In the laboratory, GaN (P63mc, (000-1) face, wurtzite, n-type, N-polar, effective barrier, with Pt) shows a Schottky barrier for electrons of 0.9 eV.
According to lab measurements, GaAs ((100) face, 1e+17 carriers per cm³, n-type, unetched control, Ti/Pt/Au contact, ideality factor 1.07, with Ti) has a Schottky barrier for electrons of 0.786 eV.
In the laboratory, ScN (film, ZrN/ScN multilayer, cross-plane transport, with ZrN) shows a Schottky barrier for electrons of 0.28 eV.
According to lab measurements, Si ((111) face, n-type, with Al) has a Schottky barrier for electrons of 0.69 eV.
According to lab measurements, GaAs (after RTA, ideality factor 1.09, with TiSi2) has a Schottky barrier for electrons of 0.76 eV.
In the laboratory, InP ((110) face, n-type, atomically clean surface, with Cu, 300 K) shows a Schottky barrier for electrons of 0.49 eV.
In the laboratory, CdTe ((110) face, UHV-cleaved, specimen B, with Au) shows a Schottky barrier for electrons of 0.91 eV.
According to lab measurements, GaAs (n-type, with Pd) has a Schottky barrier for electrons of 0.91 eV.
In the laboratory, SiO2 (amorphous, film, relative to Al barrier taken as 3.2 eV, with Au) shows a Schottky barrier for electrons of 4.1 eV.
In the laboratory, Si ((100) face, top diode of implanted Si/CoSi2/Si, ideality 1.05, with CoSi2) shows a Schottky barrier for electrons of 0.67 eV.
According to lab measurements, Si ((100) face, 60 s wet etched, possible thin interfacial layer, with Au, 298 K) has a Schottky barrier for electrons of 0.9 eV.
In the laboratory, SiC ((0001) face, 6H, C face, KOH etched, with Au) shows a Schottky barrier for electrons of 2 eV.
In the laboratory, Si ((100) face, n-type Si, polycrystalline silicide, with CrSi2) shows a Schottky barrier for electrons of 0.6 eV.
According to lab measurements, GaAs ((110) face, n-type, metal deposited as atoms, Fermi level below CBM, with Au, 298 K) has a Schottky barrier for electrons of 0.9 eV.
According to lab measurements, CdTe (n-type, highest reported value, with Pd, 300 K) has a Schottky barrier for electrons of 0.86 eV.
In the laboratory, GaAs (laterally homogeneous contact, image-force corrected, with Ti) shows a Schottky barrier for electrons of 0.87 eV.